Values from experiment

When BaTiO3 (undoped, approximate, 298 K) is measured, the band gap is 3.2 eV.
Researchers measured CuInGeSe4 and found that its band gap is 1.26 eV.
Researchers measured ZnO and found that its band gap is 3.38 eV.
When Se (300 K) is measured, the band gap is 1.75 eV.
Researchers measured CdS (film, direct, polycrystalline film) and found that its band gap is 2.4 eV.
When Cu2S is measured, the band gap is 1.16 eV.
Researchers measured TlBr (cubic, 4.2 K) and found that its band gap is 2.64 eV.
When Ba5Nb4O15 (layered perovskite) is measured, the band gap is 3.85 eV.
When SiO2 (quartz) is measured, the band gap is 8.4 eV.
When CuAlSe2 (chalcopyrite, direct, 110 K) is measured, the band gap is 2.65 eV.
Researchers measured (Al0.12Ga0.88)0.5In0.5P (direct) and found that its band gap is 2.02 eV.
When PbTe is measured, the band gap is 0.19 eV.